{"formula": "TiO2 (approximate, Hall, 300 K)", "source": "experimental", "electron mobility [cm²/(V s)]": 0.7}
{"formula": "CdS (film, n-type, close-spaced epitaxial film on GaAs(111))", "source": "experimental", "electron mobility [cm²/(V s)]": 241}
{"formula": "GaAs (low-field)", "source": "experimental", "electron mobility [cm²/(V s)]": 9200}
{"formula": "Hg0.8Cd0.2Te (77 K)", "source": "experimental", "electron mobility [cm²/(V s)]": 150000}
{"formula": "GaN (film, 1e+15 carriers per cm³, undoped n-type epitaxial layer on sapphire)", "source": "experimental", "electron mobility [cm²/(V s)]": 406}
{"formula": "CdTe (1.1e+15 carriers per cm³, n-type, In-diffused under Cd vapor, 300 K)", "source": "experimental", "electron mobility [cm²/(V s)]": 350}
{"formula": "Ga2O3 (C2/m, film, 2.5e+16 carriers per cm³, β, Si-doped, homoepitaxial MOVPE film on (010), 298 K)", "source": "experimental", "electron mobility [cm²/(V s)]": 184}
{"formula": "ZnO (298 K)", "source": "experimental", "electron mobility [cm²/(V s)]": 85}
{"formula": "GaAs (film, 3.8e+18 carriers per cm³, n-type, Si-doped epitaxial layer, 77 K)", "source": "experimental", "electron mobility [cm²/(V s)]": 1760}
{"formula": "CdTe (F-43m, film, sphalerite, epitaxial layer, 298 K)", "source": "experimental", "electron mobility [cm²/(V s)]": 600}
{"formula": "GaP (approximate, 298 K)", "source": "experimental", "electron mobility [cm²/(V s)]": 150}
{"formula": "InN (film, 6.6e+20 carriers per cm³, Si-doped, n-type, Hall, 298 K)", "source": "experimental", "electron mobility [cm²/(V s)]": 38}
{"formula": "SnO2 (film, 3.6e+17 carriers per cm³, 100 nm sputtered film, n-type, Hall)", "source": "experimental", "electron mobility [cm²/(V s)]": 2.14}
{"formula": "GaAs (2.4e+16 carriers per cm³, n-type, undoped, melt-grown, as received, Hall, 300 K)", "source": "experimental", "electron mobility [cm²/(V s)]": 3780}
{"formula": "ZnO (film, 4e+20 carriers per cm³, In-doped, rf sputtered at 90 C, Hall)", "source": "experimental", "electron mobility [cm²/(V s)]": 20}
{"formula": "CuInSe2 (tetragonal)", "source": "experimental", "electron mobility [cm²/(V s)]": 300}
{"formula": "CdGeAs2 (approximate, 298 K)", "source": "experimental", "electron mobility [cm²/(V s)]": 1000}
{"formula": "GaAs (5e+16 carriers per cm³, undoped, Bridgman, 300 K)", "source": "experimental", "electron mobility [cm²/(V s)]": 3800}
{"formula": "Ge (impurity-free, nondegenerate, Hall, 300 K)", "source": "experimental", "electron mobility [cm²/(V s)]": 4500}
{"formula": "CdTe (n-type, annealed in molten Zn or Cd, Hall, 80 K)", "source": "experimental", "electron mobility [cm²/(V s)]": 6000}
{"formula": "In0.53Ga0.47As (film, 3e+16 carriers per cm³, not intentionally doped, n-type, LPE on semi-insulating InP, Hall, 300 K)", "source": "experimental", "electron mobility [cm²/(V s)]": 8800}
{"formula": "GaAs (3e+15 carriers per cm³, n-type, ohmic (low field), 1.2 K)", "source": "experimental", "electron mobility [cm²/(V s)]": 1200}
{"formula": "GaN (P63mc, wurtzite, low doping, about 1e15 cm-3, 298 K)", "source": "experimental", "electron mobility [cm²/(V s)]": 1500}
{"formula": "ZnO (6.6e+17 carriers per cm³, hexagonal, hydrothermal, n-type, along c, Hall)", "source": "experimental", "electron mobility [cm²/(V s)]": 96}
{"formula": "GaAs (film, 5.5e+13 carriers per cm³, n-type epitaxial film, MOVPE on GaAs, Hall, 77 K)", "source": "experimental", "electron mobility [cm²/(V s)]": 189000}
{"formula": "GaN (P63mc, film, 1.5e+18 carriers per cm³, wurtzite, n-type, undoped, N-polar MOCVD layer on sapphire)", "source": "experimental", "electron mobility [cm²/(V s)]": 245}
{"formula": "Si (bulk, 300 K)", "source": "experimental", "electron mobility [cm²/(V s)]": 1350}
{"formula": "Si (film, n-type polycrystalline film, rapid thermal annealed, Hall)", "source": "experimental", "electron mobility [cm²/(V s)]": 17.5}
{"formula": "GaAs (film, 9.5e+14 carriers per cm³, n-type epitaxial layer, 3 kG, Hall, 300 K)", "source": "experimental", "electron mobility [cm²/(V s)]": 6900}
{"formula": "GaP0.7As0.3 (1.8e+18 carriers per cm³, Te doped, 125 K)", "source": "experimental", "electron mobility [cm²/(V s)]": 160}
{"formula": "In0.53Ga0.47As", "source": "experimental", "electron mobility [cm²/(V s)]": 11200}
{"formula": "Si (near-intrinsic impurity level, 300 K)", "source": "experimental", "electron mobility [cm²/(V s)]": 1700}